{"formula": "CsNO3 (between modifications I and II, 454.5 K)", "source": "measured", "transition pressure [GPa]": 0.2942}
{"formula": "InP (F-43m, zincblende, to NaCl structure, on pressure increase, approximate, 298 K)", "source": "measured", "transition pressure [GPa]": 10}
{"formula": "NaH (Fm-3m, NaCl type, to CsCl type)", "source": "measured", "transition pressure [GPa]": 29.3}
{"formula": "Ti (P63/mmc, α (cph), to hexagonal ω, equilibrium coexistence pressure, approximate, 298 K)", "source": "measured", "transition pressure [GPa]": 2}